{"formula": "NH4Eu(SO4)2 (at 589 nm, least principal value)", "source": "measured", "refractive index": 1.602}